- Ge (adiabatic, 298 K): elastic constant C44 (experimental) 66.7 GPa